Measured properties

compound & method & breakdown field [MV/cm] \\
\hline
BN (P63/mmc, hexagonal, exfoliated HPHT crystal, controlled humidity, in the basal plane) & experiment & 3 \\
GaN (P63mc, wurtzite) & experiment & 3.5 \\
Al2O3 (ceramic, 99.9% pure) & experiment & 0.13 \\
SiO2 (amorphous, fused quartz, 298 K) & experiment & 0.16 \\